Measured properties

[measured] (CeO2)0.9(Sm2O3)0.1 (for O, 773 to 973 K): activation energy of ionic conduction = 75 kJ/mol
[measured] Li1.04(OH1.96)Br (on cooling, for Li): activation energy of ionic conduction = 61 kJ/mol
[measured] (ZrO2)0.9(Sc2O3)0.1 (fluorite, for O): activation energy of ionic conduction = 62 kJ/mol
[measured] AgCl (for Ag, 523 to 723 K): activation energy of ionic conduction = 100 kJ/mol
[measured] (CeO2)0.9(Gd2O3)0.1 (fluorite, 10 mol% Gd2O3 doped, for O): activation energy of ionic conduction = 70 kJ/mol
[measured] TlAl11O17 (P63/mmc, beta alumina, from Arrhenius fit of conductivity times T, for Tl, 253 to 1073 K): activation energy of ionic conduction = 34.3 kJ/mol
[measured] La0.9Sr0.1Sc0.9Mg0.1O3 (ceramic, perovskite, partial ionic conductivity, in air, acceptor-doped, oxygen-deficient O(3-delta), for O, 1073 K): activation energy of ionic conduction = 48 kJ/mol
[measured] Li10GeP2S12 (for Li): activation energy of ionic conduction = 24 kJ/mol
[measured] (ZrO2)0.97(Y2O3)0.03 (ceramic, tetragonal, for O): activation energy of ionic conduction = 72 kJ/mol
[measured] Sc2(WO4)3 (Sc2(WO4)3 type, for Sc): activation energy of ionic conduction = 56.4 kJ/mol
[measured] Li2(OH)Cl (on cooling, for Li): activation energy of ionic conduction = 55.3 kJ/mol
[measured] Li9.81Sn0.81P2.19S12 (Li10GeP2S12 type, for Li): activation energy of ionic conduction = 24.5 kJ/mol
[measured] Li10SnP2S12 (for Li): activation energy of ionic conduction = 26.9 kJ/mol
[measured] Li1.16(OH1.84)Cl (on cooling, for Li): activation energy of ionic conduction = 57.7 kJ/mol
[measured] NaAl11O17 (beta alumina, from sigma*T Arrhenius fit, for Na, 123 to 1093 K): activation energy of ionic conduction = 15.8 kJ/mol
[measured] NaI (intrinsic, for Na): activation energy of ionic conduction = 118 kJ/mol
[measured] Li10.35Ge1.35P1.65S12 (LGPS type, for Li): activation energy of ionic conduction = 27 kJ/mol
[measured] LiZr2P3O12 (polycrystal, R (NASICON type), for Li): activation energy of ionic conduction = 40 kJ/mol
[measured] Li0.33Sr0.55Zr0.44Ta0.56O3 (polycrystal, for Li): activation energy of ionic conduction = 35 kJ/mol
[measured] Li4GeS4 (approximate value, for Li): activation energy of ionic conduction = 51 kJ/mol
[measured] K0.02Na0.98AlSi3O8 (powder, low albite, cold-pressed powder, 10 kHz, ionic mechanism favoured but not proven, 673 to 1173 K): activation energy of ionic conduction = 82 kJ/mol
[measured] Li3.45Sn0.09Si0.36P0.55S4 (LGPS type, for Li): activation energy of ionic conduction = 19 kJ/mol
[measured] Li10(Si0.5Sn0.5)P2S12 (LGPS type, for Li): activation energy of ionic conduction = 28 kJ/mol
[measured] Zr0.9Yb0.2O2.1 (10 mol% Yb2O3, for O): activation energy of ionic conduction = 82 kJ/mol
[measured] Gd0.2Ce0.8O1.9 (ceramic, in air, for O, 673 to 773 K): activation energy of ionic conduction = 86 kJ/mol
[measured] Li5La3Ta2O12 (polycrystal, garnet-related, for Li): activation energy of ionic conduction = 54 kJ/mol
[measured] Ag2HgI4 (I, total cationic conductivity, for Ag): activation energy of ionic conduction = 36 kJ/mol
[measured] LiTi2(PO4)3 (ceramic, NASICON type, bulk (grain) component, sample 34% porous, for Li): activation energy of ionic conduction = 29 kJ/mol